Values from experiment

Researchers measured Er (polycrystal, hcp, coarse-grained, transition from modulated to helical ferromagnetic structure) and found that its Curie temperature is 19 K.
When ZrZn1.9 is measured, the Curie temperature is 26 K.